Mercury chromium sulfide is characterized by a bandgap of 1.4 eV.

Hg2Ta2O7 possesses a bandgap of about 1.8 eV.

For Hg5Tl7, the bandgap is zero.

For MnHg, the bandgap is zero.